Reported measurements

Experiment gives ReSi1.75 (approximate value) a band gap of 0.15 eV. Experiments find that Pb5Bi6Se14 has a band gap of 0.53 eV. Experiment gives Cu(In0.75Ga0.25)(Se0.73S0.27)2 (film) a band gap of 1.22 eV. Experiment gives CdS (bulk, listed as optical band gap) a band gap of 2.42 eV. Experiment gives Cs8Bi4(P2Se6)5 a band gap of 1.44 eV. Experiments find that GaP (4 K) has a band gap of 2.33 eV. Experiments find that Si (indirect, 0 K) has a band gap of 1.16 eV. Experiments find that (NH4)2Ga2Ge2Se8 has a band gap of 1.83 eV.